When NiAg(PO3)3 is measured, the unit cell is a = 13.852 Å, b = 10.712 Å, c = 9.874 Å.

When K2Ca(CO3)2 (hexagonal) is measured, the unit cell is a = 21 Å, c = 13.41 Å.